Laboratory data

formula & method & Néel temperature [K] \\
\hline
NH4MnCl3 & experiment & 110 \\
BiFe0.5Mn0.5O3 (orthorhombic perovskite, synthesized at high pressure) & experiment & 240 \\
MnS (α) & experiment & 156.5 \\
Mn2As & experiment & 583 \\
Fe2O3 (R-3c, α, corundum, canted spin structure) & experiment & 950 \\
Sr2CoOsO6 (double perovskite, upper of two transitions, partial order, approximate) & experiment & 108 \\
LaFeO3 & experiment & 738 \\
ErNiAl (P-62m, polycrystal, ZrNiAl type, zero dc field) & experiment & 6 \\
K2IrCl6 (face-centered cubic) & experiment & 3.05 \\
FeO (nearly stoichiometric, Fe0.99-1.00O) & experiment & 190 \\
CaCu3Ti4O12 (A-site ordered perovskite, approximate, G-type order) & experiment & 25 \\
NpCoGa5 & experiment & 47 \\
LaTiO3 (Pnma, distorted perovskite, GdFeO3-type, G-type order) & experiment & 145 \\
EuAl2 (Fd-3m, C15) & experiment & 15 \\
Sr2NiWO6 & experiment & 59 \\
CePd2Al3 (polycrystal, sample dependent, single crystals do not order) & experiment & 2.7 \\
KCuF3 & experiment & 39.8 \\
TmRh2Si2 & experiment & 4.2 \\
CaFe2As2 (first-order, coincident with tetragonal-orthorhombic transition) & experiment & 169 \\
PbCrO3 & experiment & 240 \\
UPb3 (Pm-3m, powder, AuCu3 type) & experiment & 30 \\
FePO4 (P3121, α) & experiment & 24.2 \\
MnCl2(H2O)4 (approximate) & experiment & 1.68 \\
LaCu3Fe4O12 (perovskite, approximate) & experiment & 370 \\